Laboratory data

composition & method & activation energy of diffusion [kcal/mol] \\
\hline
Th (polycrystal, α, for Pa, 1043 to 1183 K) & experiment & 74.7 \\
Be (polycrystal, for Nb, 1318 to 1513 K) & experiment & 85.9 \\
LiAl11O17 (P63/mmc, β-alumina, for Li, in the basal plane, 473 to 673 K) & experiment & 8.71 \\
MgO (for Mg, 1673 to 1873 K) & experiment & 78.7 \\
Zr (Im-3m, polycrystal, β, first of two Arrhenius terms, for Mo, 1173 to 1908 K) & experiment & 35.2 \\
Fe (polycrystal, δ, for Fe, 1678 to 1788 K) & experiment & 61.7 \\
Fe0.5Ni0.5 (γ, chemical interdiffusion, for Ni, 1273 to 1563 K) & experiment & 75.7 \\
W (for U, 2243 to 3003 K) & experiment & 93 \\
Nb0.012Ni0.988 (polycrystal, for Ni, 1303 to 1503 K) & experiment & 60.8 \\
Ni0.88Cr0.12 (for Ni) & experiment & 73.5 \\
Pb0.8973Tl0.1027 (polycrystal, for Tl, 479 to 596 K) & experiment & 23.83 \\
Fe0.6Ni0.4 (γ, chemical interdiffusion, for Ni, 1273 to 1563 K) & experiment & 75.8 \\
Ag (Fm-3m, fcc, for Au) & experiment & 45.5 \\
Ti (for Ti) & experiment & 48.8 \\
Ti (polycrystal, β, low-activation-energy term of two-exponential fit, for Mn, 1203 to 1923 K) & experiment & 34.3 \\
Li (polycrystal, purity listed as 92.5%, for Cd, 353 to 447 K) & experiment & 16.05 \\
Nb0.65U0.35 (polycrystal, for Nb, 1473 to 1773 K) & experiment & 77.5 \\
Cu (annealed, for Sn) & experiment & 40 \\
Ag (for Cu) & experiment & 46 \\
MgO (for Ba, 1273 to 1998 K) & experiment & 77.75 \\
In (for Tl, 322 to 430 K) & experiment & 15.5 \\
Fe3O4 (magnetite, self-diffusion, for Fe, 1173 to 1473 K) & experiment & 33.6 \\
Ni (for Co) & experiment & 68.3 \\
Cr0.0540Fe0.9460 (polycrystal, α, paramagnetic, for Fe) & experiment & 59.7 \\
Mo0.44W0.56 (polycrystal, for Mo, 2173 to 2673 K) & experiment & 107 \\
Fe (γ, for N, 1223 to 1623 K) & experiment & 40.26 \\
Au (polycrystal, for Co, 975 to 1221 K) & experiment & 41.6 \\
Fe (polycrystal, γ, for S, 1223 to 1523 K) & experiment & 53 \\
Fe (Fm-3m, gamma, chemical diffusion, 0-0.7 at% Ti, for Ti, 1348 to 1498 K) & experiment & 60 \\
Al2O3 (above 1600 C, for O) & experiment & 152 \\
Cu0.9117Al0.0883 (polycrystal, for Cu, 1073 to 1313 K) & experiment & 47.1 \\
Pb0.255Tl0.745 (polycrystal, for Pb, 479 to 596 K) & experiment & 26.83 \\